According to lab measurements, CrCl3 has a melting point of 1100 °C.